Q: What Curie-Weiss temperature has been measured for Cd0.2CoTi0.2Fe1.6O4 (Fd-3m, spinel)?
A: 687 K.

Q: What Curie-Weiss temperature has been measured for Ga2Mn2O7 (Fd-3m, pyrochlore)?
A: -188 K.

Q: What Curie-Weiss temperature has been measured for MnZn3 (Pm-3m, Cu3Au type (L1_2), cubic, Curie-Weiss fit above 200 K)?
A: 110 K.

Q: What Curie-Weiss temperature has been measured for Mn(SO3NH2)2(H2O)3 (85 to 289 K)?
A: 0 K.

Task: give the experimental result for Pr3Ga3Ge2BeO14 (P321, langasite, Curie-Weiss fit, high-temperature region).
Answer: Curie-Weiss temperature -40 K

Q: What Curie-Weiss temperature has been measured for CrSb2 (Pnnm, marcasite/loellingite type, Curie-Weiss fit, 300-800 K)?
A: -500 K.

Q: What Curie-Weiss temperature has been measured for FeCl3 (hexagonal)?
A: -12 K.

Task: give the experimental result for TbFe4As12 (Im-3, filled skutterudite).
Answer: Curie-Weiss temperature 16 K

Q: What Curie-Weiss temperature has been measured for Pd0.995Gd0.005?
A: 0.5 K.

Q: What Curie-Weiss temperature has been measured for Mn0.33TaS2 (P6322)?
A: 83 K.

Task: give the experimental result for MnS (Fm-3m, NaCl type).
Answer: Curie-Weiss temperature -400 K

Q: What Curie-Weiss temperature has been measured for Dy2O2Bi (I4/mmm, powder, ThCr2Si2 type)?
A: -25 K.